Laboratory data

According to lab measurements, Na2Al2Si3O10(H2O)2 (natrolite, along [001]) has a longitudinal speed of sound of 7.8 km/s.
According to lab measurements, LiF (Fm-3m, rock salt, adiabatic, Hill average from single-crystal constants, 297 K) has a longitudinal speed of sound of 7.203 km/s.
According to lab measurements, InP has a longitudinal speed of sound of 5.16 km/s.
According to lab measurements, Y3Al5O12 (garnet) has a longitudinal speed of sound of 8.56 km/s.
In the laboratory, LiIO3 (hexagonal, along [100], 293 K) shows a longitudinal speed of sound of 4.13 km/s.
In the laboratory, C (graphite, in-plane LA branch, in the basal plane) shows a longitudinal speed of sound of 22.2 km/s.
In the laboratory, NH4H2PO4 (45° Z-cut, along [110]) shows a longitudinal speed of sound of 4.92 km/s.
In the laboratory, W (along [111], 293 K) shows a longitudinal speed of sound of 5.15 km/s.
In the laboratory, TeO2 (tetragonal, Hill average from single-crystal constants, 293 K) shows a longitudinal speed of sound of 3.472 km/s.
In the laboratory, Zr (polycrystal, 293 K) shows a longitudinal speed of sound of 4.65 km/s.
In the laboratory, Hg2I2 (tetragonal, Hill average from single-crystal constants, 298 K) shows a longitudinal speed of sound of 1.888 km/s.
In the laboratory, InSb shows a longitudinal speed of sound of 3.4 km/s.
According to lab measurements, (Mg0.93Fe0.07)2SiO4 (olivine) has a longitudinal speed of sound of 8.42 km/s.
According to lab measurements, CaCO3 (R-3c, calcite, Hill average from measured single-crystal stiffnesses, 298 K) has a longitudinal speed of sound of 6.647 km/s.
According to lab measurements, InSb (F-43m, zincblende, along [111]) has a longitudinal speed of sound of 3.88 km/s.
In the laboratory, Mg (hexagonal, along [100], 293 K) shows a longitudinal speed of sound of 5.84 km/s.
In the laboratory, Te (along [11-20]) shows a longitudinal speed of sound of 2.2 km/s.
In the laboratory, Eu (293 K) shows a longitudinal speed of sound of 1.931 km/s.
According to lab measurements, Ni (isotropic) has a longitudinal speed of sound of 5.6 km/s.
In the laboratory, CaMg(CO3)2 (R-3, dolomite) shows a longitudinal speed of sound of 7.11 km/s.
According to lab measurements, BaTiO3 (ceramic, thickness direction of transducer element) has a longitudinal speed of sound of 5 km/s.
According to lab measurements, KI (Fm-3m, rock salt, Hill average of single-crystal constants, 300 K) has a longitudinal speed of sound of 2.498 km/s.
According to lab measurements, ErRh4B4 (polycrystal) has a longitudinal speed of sound of 6 km/s.
According to lab measurements, Na0.44Ca0.56Al1.56Si2.44O8 (plagioclase, along [011]) has a longitudinal speed of sound of 6.64 km/s.